Measured properties

| compound | formation enthalpy [kJ/mol], experimental |
|---|---|
| CuSO4(H2O)3 (298 K) | -1682 |
| Co3As2 (298.15 K) | -81.2 |